Q: What bond length has been measured for Ca0.922Ba0.300Mn0.923In1.570(PO4)3 (alluaudite type, mean of 6, partially occupied site, for In-O)?
A: 2.1481 Å.

Task: give the experimental result for BN (borazon, for B-N).
Answer: bond length 1.57 Å

Task: give the experimental result for Cu12Sb4S13 (I-43m, tetrahedrite, Cu(2)-S(2), for Cu-S).
Answer: bond length 2.27 Å

Q: What bond length has been measured for Co (listed as atomic diameter, for Co-Co)?
A: 2.497 Å.

Task: give the experimental result for U2NiC3 (Pnma, for U-Ni).
Answer: bond length 2.699 Å

Q: What bond length has been measured for Ag4P2S7 (C2/c, average, Ag(2) site, for Ag-S)?
A: 2.65 Å.

Q: What bond length has been measured for NiSi (Pnma, MnP type, for Ni-Ni)?
A: 2.66 Å.

Q: What bond length has been measured for Mg2Si2O6 (Pbca, orthoenstatite, mean of 6, M1 site, for Mg-O)?
A: 2.078 Å.